Values from experiment

compound	Néel temperature (measured) [K]
Lu2Ru2O7 (Fd-3m, pyrochlore, canted antiferromagnet)	75
Pb2CoWO6 (approximate)	9